Experimental results

Zn (173 K) by measurement -> thermal conductivity 123 W/(m K)
Ni (100 K) by measurement -> thermal conductivity 154 W/(m K)
Si3N4 (ceramic, HIPed 2400 °C, parallel to pressing direction, 3.5 wt% Y2O3 additive, 298 K) by measurement -> thermal conductivity 80 W/(m K)
Au (fcc) by measurement -> thermal conductivity 301 W/(m K)